Experimental results

Task: give the experimental result for Be (enthalpy of atomization at 298 K, 298 K).
Answer: cohesive energy 77.5 kcal/mol

Task: give the experimental result for Al (enthalpy of atomisation at 298 K, not 0 K, 298 K).
Answer: cohesive energy 75 kcal/mol

Task: give the experimental result for Sb (heat of atomization at 300 K or melting point, whichever lower).
Answer: cohesive energy 62 kcal/mol

Task: give the experimental result for Sm (heat of sublimation).
Answer: cohesive energy 50 kcal/mol

Task: give the experimental result for Mg (heat of sublimation at room temperature, 298 K).
Answer: cohesive energy 36.3 kcal/mol

Q: What cohesive energy has been measured for In (298 K)?
A: 52 kcal/mol.

Task: give the experimental result for K (heat of sublimation).
Answer: cohesive energy 19.8 kcal/mol

Task: give the experimental result for Bi (sublimation enthalpy at 298 K, 298 K).
Answer: cohesive energy 49 kcal/mol